## K2Cr2O7 (P-1, α, 298.15 K)
Experimental results
formation enthalpy: -2033 kJ/mol

## CdCl2
Experimental results
formation enthalpy: -385 kJ/mol